Task: give the experimental result for Li2SO4(H2O) (monoclinic).
Answer: piezoelectric coefficient d16 -2 pC/N